Values from experiment

Y2Fe14B (16k2 site, for Fe, 4.2 K) | lab-measured | hyperfine field 34 T